According to lab measurements, (ZrO2)0.9(Y2O3)0.1 (cubic) has a melting point of 2780 °C.